Values from experiment

Ti3SiC2 (polycrystal, 312 MAX phase, 10 N load, 150 um grains) | experimental | Vickers hardness 6 GPa
HfC (Fm-3m, NaCl type) | experimental | Vickers hardness 29.13 GPa
LaB6 ((001) face, Meyer hardness, 1.08 HV, load about 2 N) | experimental | Vickers hardness 23.22 GPa
Al2O3 (polycrystal, approximate, 0.05-0.1 kg load, 295 K) | experimental | Vickers hardness 20 GPa